Measured properties

compound	unit cell (lab-measured)
CoSb2 (orthorhombic)	c = 6.415 Å